Te4(MoOCl4)2 (P21/c, for Te-Te) | experimental | bond length 2.7 Å
KHCO3 (shorter of the listed distances for this pair, for C-O) | experimental | bond length 1.3 Å
CaNi2P2 (I4/mmm, ThCr2Si2 type, for Ca-P) | experimental | bond length 3 Å
CsH2PO3(H3PO3) (α, mean over the coordination polyhedron, for Cs-O) | experimental | bond length 3.2 Å
MoO2 (monoclinic distorted rutile (MoO2 type), short metal-metal distance in doublet, for Mo-Mo) | experimental | bond length 2.5 Å
Fe (Fm-3m, γ, fcc, for Fe-Fe, 1663 K) | experimental | bond length 2.6 Å
Sc2Cl2C (R-3m, 3R, for Sc-C) | experimental | bond length 2.4 Å
La2SiO5 (X1, monoclinic, average over La2 site (seven-coordinated), for La-O) | experimental | bond length 2.5 Å
LiYb(WO4)2 (P2/c, shortest of six distances, for Yb-O) | experimental | bond length 2.1 Å
Eu2(OH)4SO4(H2O)2 (powder, shortest rare earth-hydroxyl oxygen distance, for Eu-O) | experimental | bond length 2.4 Å
CePt4Ge12 (Im-3, filled skutterudite, for Ce-Ge) | experimental | bond length 3.3 Å
H2O (P63/mmc, Ih, for O-O, 15 K) | experimental | bond length 2.8 Å